Q: What resistivity has been measured for Fe (99.99% pure, 298 K)?
A: 9.7 μΩ cm.

Q: What resistivity has been measured for Au0.265Pd0.735 (40 wt% Au, 400 K)?
A: 28 μΩ cm.

Task: give the experimental result for Ni0.766Cr0.222Mo0.012 (annealed 400 C 1 h, nominal composition converted from wt%).
Answer: resistivity 111 μΩ cm

Q: What resistivity has been measured for Ir0.089Pd0.911 (composition converted from weight percent Ir)?
A: 33 μΩ cm.

Q: What resistivity has been measured for Ga (293 K)?
A: 14 μΩ cm.

Task: give the experimental result for Ag (electrodeposit, 293 K).
Answer: resistivity 1.6 μΩ cm

Q: What resistivity has been measured for Ni (polycrystal, 298 K)?
A: 7.1 μΩ cm.

Task: give the experimental result for Zr (electrical conductivity, 273 K).
Answer: resistivity 42 μΩ cm

Q: What resistivity has been measured for Cu (bulk)?
A: 1.6 μΩ cm.

Q: What resistivity has been measured for Al (conductivity, 298 K)?
A: 2.7 μΩ cm.

Q: What resistivity has been measured for Bi (ideal, residual resistivity subtracted, 295 K)?
A: 116 μΩ cm.

Q: What resistivity has been measured for TiB2 (1573 K)?
A: 68 μΩ cm.

Q: What resistivity has been measured for Mo?
A: 4.7 μΩ cm.

Task: give the experimental result for W (commercial purity, 298 K).
Answer: resistivity 5.5 μΩ cm

Task: give the experimental result for Au (273 K).
Answer: resistivity 2 μΩ cm

Task: give the experimental result for Fe0.65Ni0.35 (nominal 36% Ni by weight).
Answer: resistivity 65 μΩ cm

Task: give the experimental result for Ni (polycrystal, 99.87% purity, 773 K).
Answer: resistivity 36 μΩ cm

Q: What resistivity has been measured for Al (373 K)?
A: 3.5 μΩ cm.

Q: What resistivity has been measured for W (3000 K)?
A: 92 μΩ cm.

Task: give the experimental result for Ca.
Answer: resistivity 3.2 μΩ cm

Q: What resistivity has been measured for Sc (P63/mmc, hcp, ideal resistivity, residual part subtracted, 295 K)?
A: 47 μΩ cm.

Q: What resistivity has been measured for SN (polymeric (SN)x, quasi-one-dimensional conductor, chain direction presumed, 298 K)?
A: 500 μΩ cm.

Task: give the experimental result for Dy (α, along a, 298 K).
Answer: resistivity 111 μΩ cm

Q: What resistivity has been measured for Cd (in the basal plane, 293 K)?
A: 6.8 μΩ cm.

Q: What resistivity has been measured for Pt (polycrystal, 1473.2 K)?
A: 48 μΩ cm.

Task: give the experimental result for Pd (fcc, 293 K).
Answer: resistivity 9.9 μΩ cm

Task: give the experimental result for Ag0.7978Pd0.2022 (273 K).
Answer: resistivity 10 μΩ cm

Q: What resistivity has been measured for PrNi5 (hexagonal, 273 K)?
A: 80 μΩ cm.

Task: give the experimental result for Cd (printed as electrical conductivity, 293 K).
Answer: resistivity 7.7 μΩ cm

Q: What resistivity has been measured for Cu (fcc)?
A: 1.7 μΩ cm.

Task: give the experimental result for Cu (commercial purity, 293 K).
Answer: resistivity 1.8 μΩ cm

Q: What resistivity has been measured for Os (in the basal plane, 1600 K)?
A: 66 μΩ cm.